Experimental results

When BaMg2Fe16O27 (P63/mmc, W-type) is measured, the density is 5.12 g/cm³. Researchers measured CaGa2P2 (hexagonal, X-ray density, 200 K) and found that its density is 3.853 g/cm³. When ZnSe (P63mc, wurtzite, 300 K) is measured, the density is 5.26 g/cm³. Researchers measured KAlSi3O8 (orthoclase (K-feldspar)) and found that its density is 2.56 g/cm³. When BBr3 (hexagonal, calculated from unit cell) is measured, the density is 3.41 g/cm³. When KBr0.765I0.235 (Fm-3m, rock salt, X-ray density, 300 K) is measured, the density is 2.85 g/cm³. When Cu9S8 (yarrowite, calculated from X-ray cell) is measured, the density is 4.89 g/cm³. When B (trigonal, 293 K) is measured, the density is 2.46 g/cm³. Researchers measured SiO2 (amorphous, film, dry thermal oxide, 325 nm thick) and found that its density is 2.25 g/cm³. Researchers measured MgF2 (ceramic, hot-pressed) and found that its density is 3.185 g/cm³. When PbCrO4 (crocoite, specific gravity) is measured, the density is 6 g/cm³. When SiO2 (amorphous, fused quartz fiber) is measured, the density is 2.2 g/cm³. Researchers measured Ru (P63/mmc, α, hcp (A3)) and found that its density is 12.436 g/cm³. When InP (given as specific gravity) is measured, the density is 4.8 g/cm³. When Sn2P2Te6 is measured, the density is 6.18 g/cm³. Researchers measured MgCO3 (magnesite, calculated X-ray density) and found that its density is 3.009 g/cm³.